TlI (β) was studied experimentally, and its refractive index equals 2.8.
As measured, K2Si4O9 (amorphous, at 589 nm) is found to have a refractive index of 1.5.
Ca2Al(PO4)2OH (at 589 nm, greatest principal value) was studied experimentally, and its refractive index equals 1.7.
CdTe (at 28000 nm, cubic) was studied experimentally, and its refractive index equals 2.6.